According to lab measurements, Ba2CoGe2O7 (canted square-lattice antiferromagnet below TN) has a Néel temperature of 6.7 K.
In the laboratory, Pr0.5Sr0.5MnO3 (film, approximate, epitaxial on LaAlO3 (100)) shows a Néel temperature of 160 K.
According to lab measurements, Eu (Im-3m, bcc, spiral order) has a Néel temperature of 87 K.
In the laboratory, HoVO3 (distorted perovskite, V sublattice, onset of weak ferromagnetism) shows a Néel temperature of 110 K.
In the laboratory, HoCo2Ge2 (I4/mmm, powder, ThCr2Si2 type) shows a Néel temperature of 8.5 K.
In the laboratory, MnSe (Fm-3m, B1, with thermal hysteresis) shows a Néel temperature of 140 K.
In the laboratory, CoGeO3 shows a Néel temperature of 31 K.
In the laboratory, MnFe (γ) shows a Néel temperature of 500 K.
In the laboratory, FeMn shows a Néel temperature of 510 K.
According to lab measurements, UN (NaCl type) has a Néel temperature of 53 K.
In the laboratory, PrNiO3 (perovskite) shows a Néel temperature of 135 K.
According to lab measurements, GdAg2In (Fm-3m, L2_1 (Heusler)) has a Néel temperature of 10 K.
According to lab measurements, FeNb4Se8 has a Néel temperature of 160 K.
According to lab measurements, YFeO3 has a Néel temperature of 643 K.
In the laboratory, Nd (double hcp (α), listed as ordinary) shows a Néel temperature of 8 K.
In the laboratory, Rb2MnCl4 (I4/mmm, tetragonal) shows a Néel temperature of 56 K.
In the laboratory, FeS (hexagonal) shows a Néel temperature of 600 K.
According to lab measurements, HoMn6Ge6 has a Néel temperature of 466 K.
In the laboratory, CuCl2(H2O)2 (zero field) shows a Néel temperature of 4.357 K.
In the laboratory, TbVO4 shows a Néel temperature of 0.51 K.
According to lab measurements, NdRu2Al10 (Cmcm, YbFe2Al10 type, highest of three successive transitions, zero field) has a Néel temperature of 2.4 K.
According to lab measurements, GdBa2Cu3O7 (Gd sublattice ordering; oxygen content 7-δ with δ unspecified; same for superconducting and nonsuperconducting samples) has a Néel temperature of 2.2 K.
In the laboratory, DyBa2Cu3O7 (orthorhombic, Dy sublattice, approximate) shows a Néel temperature of 1 K.
According to lab measurements, LaFeAsO (Cmme, orthorhombic, Fe sublattice, spin-density wave) has a Néel temperature of 140 K.